Values from experiment

compound	transverse speed of sound (measured) [km/s]
C (graphite, in-plane polarised TA branch, in the basal plane)	14.7
MgF2 (along [100])	4.22
GaAs (F-43m, zincblende, along [111])	2.8
Mg2SiO4 (isotropic average, from elastic constants, 300 K)	5.03
ZnS (F-43m, zincblende, along [111])	2.59
TeO2 (along [110], 298 K)	0.617
Na0.44Ca0.56Al1.56Si2.44O8 (plagioclase, displacement along [010], along [101])	3.17
CaGeO3 (polycrystal, garnet, sample density 4.35 g/cm3)	3.91
Ar (polycrystal, solid)	0.97
H2O (polycrystal, ice, 273 K)	1.99
CsBr (along [100], 293 K)	1.3
CaMg(CO3)2 (R-3, dolomite)	4.16
CaCO3 (R-3c, calcite)	3.27
GaSb (polarised along [1-10], along [110], 298 K)	2.07
Cd (hexagonal, polarised along [010], along [100], 293 K)	2.05
K (cubic, 0 K)	1.12
CaGeO3 (polycrystal, wollastonite structure)	3.31
RbNiF3 (hexagonal, propagation along X axis, c44 shear mode, in the basal plane)	2.7
Na2Al2Si3O10(H2O)2 (natrolite)	3.53
NaCl (Fm-3m, rock salt, Hill average of measured single-crystal constants, 295 K)	2.603
Yb	1.12
Zr (polycrystal, 293 K)	2.25
Pt	1.7
NaBrO3 (along [111], 298 K)	2.32